[experimental] Nd (from heat capacity near T = half theta, calorimetric): Debye temperature = 150 K
[experimental] CaFe2As2 (calorimetric): Debye temperature = 267 K